Values from experiment

compound	heat capacity (experimental) [J/(mol K)]
MgCl2 (298.15 K)	71.29
Ti (298.15 K)	25.04
Au (Fm-3m, fcc)	25
UO2 (298 K)	67.5
Li (bcc, 293 K)	22.9
Al (Fm-3m, fcc, 298 K)	24.37
Mg (P63/mmc, hcp, 293 K)	24.91
CuSO4(H2O)5 (298 K)	280
U (mean over the range, 273 to 373 K)	27.9
Os (mean over range, 273 to 373 K)	24.7
PbSO4 (anglesite, 298 K)	104.33
Rb (298 K)	31
Zn3As2 (298 K)	125.2
K (293 K)	29.9
Cd3(SO4)3(H2O)8 (C2/c, 298 K)	640.1
ZnCO3 (smithsonite, mean over range, 273 to 373 K)	79.05